Values from experiment

LiSrAlF6 (colquiriite, Cr3+ doped laser material, along c, 298 K) by measurement -> thermal conductivity 3.3 W/(m K)
U0.8Pu0.2O2 (Fm-3m, fluorite, 2000 K) by measurement -> thermal conductivity 2.4 W/(m K)
Al2O3 (R-3c, α (corundum), 773 K) by measurement -> thermal conductivity 12 W/(m K)
Pd (1500 K) by measurement -> thermal conductivity 110 W/(m K)